Laboratory data

- MgCO3(H2O)3 (Pmmm, at 589 nm, nesquehonite, greatest principal value): refractive index (measured) 1.527
- Na2SO4 (at 589 nm, single value): refractive index (measured) 1.48
- BeO (at 532 nm, along c): refractive index (measured) 1.7376
- SiO2 (amorphous, at 656.3 nm, 293 K): refractive index (measured) 1.457
- Ir (at 590 nm): refractive index (measured) 2.4
- Si (film, evaporated or sputtered, visible): refractive index (measured) 4.4
- C (at 4000 nm): refractive index (measured) 2.38
- Sc2O3 (film, at 550 nm, substrate 250-300 C): refractive index (measured) 1.89
- GaSb (F-43m, zincblende, at the bandgap wavelength): refractive index (measured) 3.82
- Mg(UO2)2(PO4)2(H2O)10 (at 589 nm, saléeite, in the basal plane): refractive index (measured) 1.574
- GaP (F-43m, at 600 nm, zincblende): refractive index (measured) 3.315
- LiF (visible): refractive index (measured) 1.392
- MgF2 (at 4300 nm, Irtran-1): refractive index (measured) 1.35
- K2MnF5(H2O) (P21/m, at 620 nm, least principal value): refractive index (measured) 1.405
- CaCO3 (R-3c, at 2324.3 nm, calcite, relative to air, along c): refractive index (measured) 1.4739
- NH4MgPO4(H2O)6 (at 589 nm, struvite, middle principal value): refractive index (measured) 1.502